Experimental results

- Cu (for Cu): activation energy of diffusion (measured) 48 kcal/mol
- UO2 (stoichiometric, self-diffusion, for O): activation energy of diffusion (measured) 65 kcal/mol